Table 7. Band gap of some solids
Material	Eg (eV)
In₂Mo₁₅Se₁₉	0
GdMo₆Se₈	0